Reported measurements

Ni0.826Cr0.097Al0.077 (ternary interdiffusion, diagonal term AlAl, Ni as solvent, for Al, 1373 K) | experimental | diffusion coefficient 2.37e-10 cm²/s
Cu0.131Ag0.34Au0.529 (fcc, main ternary interdiffusion coefficient, Au solvent-fixed frame, for Ag, 998 K) | experimental | diffusion coefficient 1.3e-10 cm²/s
Fe (chemical diffusion from pure Sn, for Sn, 1223 K) | experimental | diffusion coefficient 9.7e-10 cm²/s
K0.0033Na0.9967 (polycrystal, for Na, 273 K) | experimental | diffusion coefficient 1.58e-09 cm²/s
Cu1.77Se (interdiffusion against Cu1.77Ag0.05Se, for Ag, 545 K) | experimental | diffusion coefficient 1.6e-06 cm²/s
Hg0.8Cd0.2Te (near-surface, scraped or ion-bombarded samples, for Hg, 330 K) | experimental | diffusion coefficient 8e-13 cm²/s
La0.5Sr0.5MnO3 (tracer diffusion coefficient D*, for O, 1173 K) | experimental | diffusion coefficient 3e-12 cm²/s
Zn19Ni43Cu38 (fcc, ternary interdiffusion, main coefficient, Cu as solvent, solvent-fixed frame, for Ni, 1048 K) | experimental | diffusion coefficient 1.2e-11 cm²/s
Fe (γ, chemical diffusion, 0-2 at% Si, for Si, 1566 K) | experimental | diffusion coefficient 1.7e-09 cm²/s
Al (volume self-diffusion at 0.9 of melting point, for Al, 840 K) | experimental | diffusion coefficient 2.4e-09 cm²/s
AgBr (2-4 mol% Pb, for Pb, 622 K) | experimental | diffusion coefficient 1.2e-07 cm²/s
AgCl (for Na, 573 K) | experimental | diffusion coefficient 2.1e-10 cm²/s
Ag0.834Zn0.166 (for Zn, 973 K) | experimental | diffusion coefficient 4.6e-09 cm²/s
Zn16.4Cd8.5Ag75.1 (ternary interdiffusion, main coefficient, Ag as solvent, solvent-fixed frame, for Cd, 873 K) | experimental | diffusion coefficient 5.5e-10 cm²/s
Fe (Armco iron, gas carburizing, for C, 1373 K) | experimental | diffusion coefficient 4.5e-07 cm²/s
Cu2O (oxygen pressure 1.1e-6 atm, for O, 1177 K) | experimental | diffusion coefficient 1.26e-12 cm²/s
Ag (for Sn, 1000 K) | experimental | diffusion coefficient 7.6e-10 cm²/s
Co0.9Ga0.0667O (polycrystal, tracer diffusion, 90-95% dense, for Ga, 1783 K) | experimental | diffusion coefficient 1.82e-07 cm²/s
Pu (0.56 at% Mg, for Mg, 807 K) | experimental | diffusion coefficient 4.63e-10 cm²/s
SiO2 (amorphous, for O2, 1473 K) | experimental | diffusion coefficient 4e-09 cm²/s
Fe (Im-3m, α (bcc), for N, 1073 K) | experimental | diffusion coefficient 7.3e-07 cm²/s
Al (for Cr, 698 K) | experimental | diffusion coefficient 7.7e-17 cm²/s
Zn0.164Cd0.085Ag0.751 (fcc, main ternary interdiffusion coefficient, Ag solvent-fixed frame, for Zn, 873 K) | experimental | diffusion coefficient 4.4e-10 cm²/s
Cu2O (in equilibrium with 0.1 Torr oxygen, for Cu, 1173 K) | experimental | diffusion coefficient 7.7e-09 cm²/s